Reported measurements

compound, source, heat capacity [J/(mol K)]
Sb, measured, 25.86
"CrN (approximate, 294 K)", measured, 47
Os (292 to 371 K), measured, 24.78
"Co3O4 (Fd-3m, spinel (H1_1), 298 K)", measured, 123.1
"HgI2 (red, 298 K)", measured, 78.2
Gd (293 K), measured, 46.7
"Pb (cast, pure, 291 K)", measured, 26.73
Pb (273 K), measured, 26.9
Mg, measured, 25.17
SnO (298.15 K), measured, 44.39
Co (at STP), measured, 24.7
"Pb (99.94+% Pb, 298 K)", measured, 26.7
"Y3Al5O12 (Ia-3d, garnet, Ce-doped, approximate)", measured, 350
SnBr2 (298.15 K), measured, 79
"Ni (mean over 15 to 100 C, 288 to 373 K)", measured, 26.62
Fe (300 K), measured, 24.53